Reported measurements

## CuBr2 (293 K)
Experimental results
density: 4.71 g/cm³